Experimental results

- Na6Si2Te6 (K6Sn2Te6 type): monoclinic angle β (experimental) 119.71 °
- Nb2O5 (powder, monoclinic C2/c): monoclinic angle β (experimental) 105.02 °
- CaScAlSiO6 (powder, clinopyroxene): monoclinic angle β (experimental) 105.92 °
- CaS5(CaS2O3)(Ca(OH)2)6(H2O)20 (bazhenovite): monoclinic angle β (experimental) 119.5 °
- CaBe3(PO4)2(OH)2(H2O)4 (weinebeneite): monoclinic angle β (experimental) 95.76 °
- Tl2PbSiS4: monoclinic angle β (experimental) 94.49 °
- BF3 (γ, 142 K): monoclinic angle β (experimental) 107.6 °
- K0.5Na0.5NbO3 (powder, monoclinic perovskite, crushed single crystal, monoclinic cell fit): monoclinic angle β (experimental) 90.333 °
- OsAsS (arsenopyrite type, 298 K): monoclinic angle β (experimental) 112.03 °
- Hg3Se2ZrBr6 (monoclinic): monoclinic angle β (experimental) 92.164 °
- BaAgP3O9(H2O)4: monoclinic angle β (experimental) 121.72 °
- NaSb (LiAs type): monoclinic angle β (experimental) 117.6 °